compound, source, refractive index
"SiC (P63mc, at 601.5 nm, 2H, in the basal plane)", measured, 2.6295
"Ca5Si6O16(OH)2(H2O)4 (C2221, at 589 nm, tobermorite, natural, biaxial positive, greatest principal value)", measured, 1.575
"BeAlSiO4(OH) (euclase, listed as ordinary, least principal value)", measured, 1.643
"NaK3FeCl6 (at 535 nm, rinneite, in the basal plane)", measured, 1.593
"CsI (at emission maximum, 310 or 420 nm)", measured, 1.95
"Cu(OH)IO3 (at 589 nm, greatest principal value)", measured, 2.052
"Al(OH)3 (at 589 nm, gibbsite, least principal value)", measured, 1.577
"MgAl2O4 (at 589 nm, spinel)", measured, 1.724
"Li1.9Al10.7O17 (β''-alumina, in the basal plane)", measured, 1.662
"BaAl2O4(H2O)7 (at 589 nm, least principal value)", measured, 1.538
"NH4Fe3(SO4)2(OH)6 (at 589 nm, in the basal plane)", measured, 1.83
"KCl (at 434 nm, 293 K)", measured, 1.505
ZnSe (ceramic), measured, 2.44
"Be2SiO4 (R-3, at 589 nm, phenakite, relative to air, in the basal plane)", measured, 1.6539
TlBr (at 650 nm), measured, 2.384
"SiO2 (at 1053 nm, α-quartz, along c)", measured, 1.543
"Ca2Mg(B(OH)4)2(CO3)2(H2O)4 (P21/c, at 589 nm, carboborite, least principal value)", measured, 1.507
"NiSiF6(H2O)6 (at 589 nm, middle principal value)", measured, 1.391
"SiO2 (amorphous, at 2000 nm, vitreous silica)", measured, 1.42
"SiO2 (P42/mnm, at 589 nm, stishovite, average over directions)", measured, 1.81
"BaTiSi3O9 (at 589 nm, benitoite, in the basal plane)", measured, 1.76
"ZnO (at 589 nm, zincite, in the basal plane)", measured, 2.013
"SiO2 (at 546 nm, quartz, along c, 173 K)", measured, 1.5566
"GeO2 (quartz-like, along c)", measured, 1.724
"LiNbO3 (R3c, at 600 nm, multidomain, in the basal plane)", measured, 2.2967
Y3Al5O12, measured, 1.833
"Al(OH)3 (at 589.3 nm, 293 K)", measured, 1.58
CdTe (infrared), measured, 2.65
"Zn2SiO4 (at 589 nm, willemite, along c, 298 K)", measured, 1.723
GaAs (at 436 nm), measured, 5.07
"Al2O3 (film, at 2000 nm)", measured, 1.55
"AlP (F-43m, at 520 nm, zinc blende, close to the bandgap wavelength)", measured, 3